Reported measurements

[experimental] KSeCN: melting point = 425.65 K
[experimental] Pt (Fm-3m, fcc): melting point = 2046 K
[experimental] LiBr: melting point = 820.15 K
[experimental] AlB12: melting point = 2473 K
[experimental] GaTe (monoclinic): melting point = 1108 K
[experimental] H2SO4 (monoclinic): melting point = 283.6 K
[experimental] CdGa2Se4: melting point = 1250 K
[experimental] Zr (commercial purity): melting point = 2116 K
[experimental] FNO (solid): melting point = 140.65 K
[experimental] Sb2O3: melting point = 927 K
[experimental] Na (bcc): melting point = 371 K
[experimental] B (beta-rhombohedral): melting point = 2365 K